Values from experiment

Researchers measured Bi12SiO20 (sillenite, clamped) and found that its static permittivity is 42. Researchers measured Ba0.85Ca0.15Ti0.9Zr0.1O3 (ceramic, calcined at 1300 C, sintered at 1540 C) and found that its static permittivity is 4500. When BaTi4O9 (ceramic, microwave, commercial dielectric resonator ceramic) is measured, the static permittivity is 39. When S (orthorhombic, static, along c) is measured, the static permittivity is 4.7. Researchers measured SrZrO3 (ceramic, 293 K) and found that its static permittivity is 38. Researchers measured CdS (greenockite, unclamped, in the basal plane) and found that its static permittivity is 8.9. When PbHfO3 (400 K) is measured, the static permittivity is 185. Researchers measured ZrO2 (film, approximate, doped with 10 at% Er) and found that its static permittivity is 32. Researchers measured TiO2 (Pbca, brookite, mean over directions) and found that its static permittivity is 78. Researchers measured BiFeO3 (ceramic, doped with 0.25 at.% Co and 0.25 at.% Ti) and found that its static permittivity is 95. When Bi2Fe4O9 (ceramic, combustion-synthesised) is measured, the static permittivity is 10. Researchers measured K0.7Na0.3Ba2Nb5O15 (along c, 298 K) and found that its static permittivity is 47.